Measured properties

- K2Mn0.88Fe0.12F4: magnetic order (experimental) antiferromagnetic
- TbRh1.1Sn3.6: magnetic order (experimental) ferromagnetic
- RhMn0.8Bi0.2: magnetic order (experimental) ferromagnetic
- Mn2O3 (Ia-3, cubic): magnetic order (experimental) antiferromagnetic